Laboratory data

- CdCs2(PO3)4: monoclinic angle β (experimental) 102.02 °
- La2FeCoO6 (powder, monoclinic double perovskite): monoclinic angle β (experimental) 124.35 °